Reported measurements

C (Fd-3m, polycrystal, diamond, polycrystalline average, 298 K) by measurement -> shear modulus 540 GPa
CrMnFeCoNi (fcc) by measurement -> shear modulus 79 GPa
U by measurement -> shear modulus 74 GPa
Y3Fe5O12 by measurement -> shear modulus 78 GPa